Measured properties

## K (heat of atomization)
Measured results
cohesive energy: 0.93 eV per atom

## Co
Measured results
cohesive energy: 4.43 eV per atom

## Al (0 K)
Measured results
cohesive energy: 3.34 eV per atom

## Mo
Measured results
cohesive energy: 6.84 eV per atom